CoAs2 (P21/c, arsenopyrite type, shorter, bonding metal-metal distance, for Co-Co, 298 K) by measurement -> bond length 2.78 Å
Eu3O4 (Eu2SrO4 type, shortest, Eu3+ site 1, for Eu-O) by measurement -> bond length 2.236 Å
Na2Pd(CN)4(H2O)3 (ion 2, C1 site, uncorrected for thermal motion, for Pd-C) by measurement -> bond length 1.969 Å
KAlF4 (P4/mbm, tetragonal, for K-F) by measurement -> bond length 2.848 Å
Cs2S6 (S(1)-S(2) bond in S6 chain, for S-S) by measurement -> bond length 1.99 Å
CaNa3Mg3AlF14 (mean, 8-coordinate Ca, for Ca-F) by measurement -> bond length 2.421 Å
PtI4 (ZrCl4 type, shortest of the inequivalent bonds, for Pt-I) by measurement -> bond length 2.652 Å
Rb6Mo24Se26 (R-3, within Mo(2) triangle, for Mo-Mo) by measurement -> bond length 2.672 Å
BaTiO3 (tetragonal perovskite, shortest of three Ba-O distances, for Ba-O) by measurement -> bond length 2.79 Å
K2Re2Cl8(H2O)2 (P-1, for Re-Re) by measurement -> bond length 2.24 Å
MnI2 (CdX2 type, for Mn-I) by measurement -> bond length 2.92 Å
Al2NiO4 (Fd-3m, spinel, for Al-O) by measurement -> bond length 1.9 Å